compound	static permittivity (measured)
SmGdO3 (ceramic, approximate, from capacitance)	19